Reported measurements

formula	standard entropy (experimental) [J/(mol K)]
MgOHCl (298 K)	83.6
TiBr3 (298 K)	171.7
As (α, metallic, 298 K)	35.2
Mg2Al4Si5O18 (cordierite, 298.15 K)	417.97
BeSO4(H2O) (298 K)	110.4
Ta (298 K)	41.51
MnBr2 (hexagonal, 298 K)	138.1
Cu3As (298 K)	137.2